Reported measurements

Q: What electronic permittivity has been measured for Pb0.76Sn0.24Te (9.8e+17 carriers per cm³, p-type, 80 K)?
A: 53.

Q: What electronic permittivity has been measured for MgO (square of refractive index, labelled sodium D line)?
A: 2.95.

Q: What electronic permittivity has been measured for Al0.15Ga0.85N (film, in the basal plane)?
A: 4.98.

Task: give the experimental result for CuGaS2 (I-42d, chalcopyrite).
Answer: electronic permittivity 6.15

Task: give the experimental result for Na0.76Ca0.24Al1.24Si2.76O8 (plagioclase (oligoclase), at optical frequencies).
Answer: electronic permittivity 2.39

Q: What electronic permittivity has been measured for Te (trigonal, along c)?
A: 39.

Q: What electronic permittivity has been measured for BeO (P63mc, wurtzite)?
A: 3.

Task: give the experimental result for AlN (F-43m, film, zincblende, extrapolated to zero photon energy from transparent region).
Answer: electronic permittivity 4.25

Q: What electronic permittivity has been measured for Al0.2Ga0.8N (film, in the basal plane)?
A: 4.77.

Q: What electronic permittivity has been measured for AlSb (300 K)?
A: 10.24.

Task: give the experimental result for AgGaSe2 (I-42d, in the basal plane, 300 K).
Answer: electronic permittivity 6.8

Task: give the experimental result for LiH (table mostly at 300 K).
Answer: electronic permittivity 3.6